Measured properties

- EuO (powder, isothermal): bulk modulus (experimental) 97 GPa
- ZrC (Fm-3m, rock salt, from stiffness constants): bulk modulus (experimental) 223.1 GPa
- KCl (powder, B2, isothermal, high-pressure phase, extrapolated to zero pressure, derivative assumed 4): bulk modulus (experimental) 28.7 GPa
- NaI (298 K): bulk modulus (experimental) 14 GPa
- Ba6Gd2Al4O15 (ceramic, about 95% dense ceramic, 298 K): bulk modulus (experimental) 71.9 GPa
- Nd2O3 (P-3m1, A-type hexagonal, 298 K): bulk modulus (experimental) 135.6 GPa
- Co (hexagonal, adiabatic, from single-crystal elastic constants, Voigt average, 173 K): bulk modulus (experimental) 192.7 GPa
- CaF2 (cubic, 298 K): bulk modulus (experimental) 87.3 GPa